Lu(NO3)3(H2O)5 (pentahydrate) | experimental | formation enthalpy -2710 kJ/mol
SmH2 (298 K) | experimental | formation enthalpy -187 kJ/mol
WO3 (298 K) | experimental | formation enthalpy -850 kJ/mol
PbI2 (trigonal) | experimental | formation enthalpy -178 kJ/mol
CaH2 (slightly distorted hcp, 298 K) | experimental | formation enthalpy -174 kJ/mol
As2O3 (298 K) | experimental | formation enthalpy -655 kJ/mol
Ta2O5 (β) | experimental | formation enthalpy -2050 kJ/mol
Cd(ClO4)2(H2O)6 (hexagonal, 298 K) | experimental | formation enthalpy -2050 kJ/mol
SiO2 (cristobalite, 298 K) | experimental | formation enthalpy -905 kJ/mol
ZnS (sphalerite, 298.15 K) | experimental | formation enthalpy -206 kJ/mol
Cd(OH)2 (298 K) | experimental | formation enthalpy -572 kJ/mol
BiBr3 (298 K) | experimental | formation enthalpy -276 kJ/mol
Hg2I2 | experimental | formation enthalpy -130 kJ/mol
Mo5Si3 (tetragonal) | experimental | formation enthalpy -310 kJ/mol
LiF | experimental | formation enthalpy -605 kJ/mol
RbN3 | experimental | formation enthalpy -0.29 kJ/mol
U5O12Cl (orthorhombic, 298.15 K) | experimental | formation enthalpy -5850 kJ/mol
CuFeS2 (298 K) | experimental | formation enthalpy -190 kJ/mol
Al(OH)3 (bayerite, 298 K) | experimental | formation enthalpy -1280 kJ/mol
Na0.54UO3 (δ, 298.15 K) | experimental | formation enthalpy -1380 kJ/mol
Ho2O3 (Ia-3, C-type, 298 K) | experimental | formation enthalpy -1880 kJ/mol
V2O5 (orthorhombic, 298 K) | experimental | formation enthalpy -1560 kJ/mol
Ga2(SeO4)3(H2O)18 (298 K) | experimental | formation enthalpy -7330 kJ/mol
Cd3Hg | experimental | formation enthalpy -6.5 kJ/mol